Experimental results

[measured] TiO (cubic, 0 K): cohesive energy = 6.4335 eV per atom